Reported measurements

Researchers measured Cu3AsS3.25 (tennantite) and found that its unit cell is a = 10.21 Å.

Researchers measured RbAl11O17 (P63/mmc, β-alumina, ion-exchanged from Na β-alumina with about 25% excess soda) and found that its unit cell is a = 5.6 Å.

Researchers measured CsIO3 (cubic perovskite type) and found that its unit cell is a = 4.66 Å.

Researchers measured K3Bi (hexagonal) and found that its unit cell is a = 6.19 Å, c = 10.96 Å.

Researchers measured CaUF6 (P-3c1, LaF3 type, indexed as LaF3 type, structure type uncertain) and found that its unit cell is a = 6.93 Å, c = 7.13 Å.

When CeRhGe3 (I4mm, BaNiSn3 type) is measured, the unit cell is c = 10.03 Å.

When Mo3Al2C (P4132, polycrystal, β-Mn type, synthesized at 4 GPa, measured at ambient pressure) is measured, the unit cell is a = 6.86 Å.

When Al16.6Cr1.4B4O33 (A9B2 mullite-type) is measured, the unit cell is a = 7.71 Å, b = 15.06 Å, c = 5.7 Å.

Researchers measured Ba2MgReO6 (Fm-3m, double perovskite) and found that its unit cell is a = 8.09 Å.

When NH4Pr(SO4)2(H2O)4 is measured, the unit cell is a = 6.64 Å, b = 18.96 Å, c = 8.8 Å.

When MnSb (hexagonal) is measured, the unit cell is a = 4.14 Å.

When Cr3S4 (brezinaite) is measured, the unit cell is a = 5.96 Å, b = 3.42 Å, c = 11.27 Å.

When CaZn(OH)(AsO4) (austinite) is measured, the unit cell is a = 7.5 Å, b = 9.04 Å, c = 5.92 Å.

Researchers measured Ru2Si3 (tetragonal) and found that its unit cell is c = 8.95 Å.

When Gd2NiIrO6 (monoclinic double perovskite) is measured, the unit cell is a = 5.33 Å, b = 5.72 Å, c = 7.65 Å.

When Al (99.996% purity, 298 K) is measured, the unit cell is a = 4.05 Å.